Values from experiment

## Ni (2p1/2, relative to Fermi level, for Ni)
Measured results
core-level binding energy: 870 eV

## Co (3p, for Co)
Measured results
core-level binding energy: 59 eV

## Ce (4p1/2, for Ce)
Measured results
core-level binding energy: 222 eV

## Ti3SiC2 (2p, for Ti)
Measured results
core-level binding energy: 454 eV

## Al (film, 2p, metallic shoulder beside oxide peak, in plasma-sprayed Ag/Al coating on wood, for Al)
Measured results
core-level binding energy: 72.4 eV

## MgO (2p, for Mg)
Measured results
core-level binding energy: 50.4 eV

## RuO2 (O 1s, average of database entries, for O)
Measured results
core-level binding energy: 529.4 eV

## Zn0.45Cr0.05Te0.5 (F-43m, film, zincblende, 3d3/2, film with minor Cr-related phases, for Te, 298 K)
Measured results
core-level binding energy: 583.3 eV

## GeSe2 (3d, for Ge)
Measured results
core-level binding energy: 30.9 eV

## CsI (4d5/2, for I)
Measured results
core-level binding energy: 49 eV

## LiCl (2p3/2, for Cl)
Measured results
core-level binding energy: 198.9 eV

## CaCO3 (2p1/2, C1s at 285.0 eV, for Ca)
Measured results
core-level binding energy: 350.7 eV

## ZnS (S 2p3/2, for S)
Measured results
core-level binding energy: 161.9 eV

## ZnO (film, O 1s, oxide formed on zinc crystal surface exposed to oxygen, for O)
Measured results
core-level binding energy: 530.2 eV

## Rb (4p3/2, for Rb)
Measured results
core-level binding energy: 15.2 eV

## Ru (2p3/2, for Ru)
Measured results
core-level binding energy: 2838 eV